Researchers measured KSnF3 (mean of three-coordinate Sn bonds, for Sn-F) and found that its bond length is 2.1 Å.